{"formula": "SnO2 (film, undoped, hydrolysis-deposited)", "source": "measured", "optical gap [eV]": 3.8}
{"formula": "Ga2O3 (β, E parallel to b, (100) plane, floating-zone grown, along b, 298 K)", "source": "measured", "optical gap [eV]": 4.8}